Values from experiment

Measurements on TaSe2 (P-3m1, 1T) yield a unit cell of a = 3.477 Å, c = 6.263 Å.
By experiment, one obtains for Ti0.99N0.01 (P63/mmc, α, 1 at.% N in solid solution) a unit cell of a = 2.951 Å, c = 4.69 Å.
Measurements on Te (trigonal, 300 K) yield a unit cell of a = 4.457 Å, c = 5.929 Å.
By experiment, one obtains for Sr(Fe0.5W0.5)O3 (Fm-3m, (NH4)3FeF6 type) a unit cell of a = 7.96 Å.
Measurements on YbPdGa2 (MgCuAl2 type) yield a unit cell of a = 4.347 Å, b = 10.005 Å, c = 6.644 Å.
By experiment, one obtains for YPd2Ge (YPd2Si type) a unit cell of a = 7.352 Å, b = 7.038 Å, c = 5.562 Å.
By experiment, one obtains for Mn9Mg4Zn2As2Si2O17(OH)14 (R-3c, mcgovernite) a unit cell of a = 8.22 Å, c = 205.5 Å.
By experiment, one obtains for HgBa2CuO4 (oxygen excess, O4+z) a unit cell of a = 3.89 Å.
Measurements on CuSiF6(H2O)4 yield a unit cell of a = 7.22 Å, b = 9.64 Å, c = 5.36 Å.
By experiment, one obtains for RbB(CN)4 (tetragonal) a unit cell of a = 7.135 Å, c = 14.82 Å.
By experiment, one obtains for CaHo0.5Nb0.5O3 (monoclinic perovskite) a unit cell of a = 4.02 Å, b = 4.02 Å, c = 4.02 Å.
Measurements on Cr2Ti (Fd-3m, C15 Cu2Mg type, low-temperature phase) yield a unit cell of a = 6.943 Å.
By experiment, one obtains for Mo2C (β) a unit cell of a = 3 Å, c = 4.73 Å.
By experiment, one obtains for AlOOH (powder, diaspore, natural specimens, Pbnm setting) a unit cell of a = 4.403 Å, b = 9.428 Å, c = 2.846 Å.
Measurements on CaTiO3 (GdFeO3-type orthorhombic perovskite, 298 K) yield a unit cell of a = 5.378 Å, b = 5.442 Å, c = 7.64 Å.
Measurements on LuFe4B (P6/mmm, CeCo4B type, 298 K) yield a unit cell of a = 5.007 Å.